Reported measurements

ZnS (wurtzite, r33) was studied experimentally, and its Pockels coefficient equals 1.8 pm/V.
As measured, LiNbO3 (at 633 nm, trigonal, r22) is found to have a Pockels coefficient of 3.4 pm/V.
BaB2O4 (β, effective r_c = r33 - (no/ne)^3 r13, unclamped, magnitude only) was studied experimentally, and its Pockels coefficient equals 0.17 pm/V.
BaB2O4 (R3c, β, r11) was studied experimentally, and its Pockels coefficient equals 2.7 pm/V.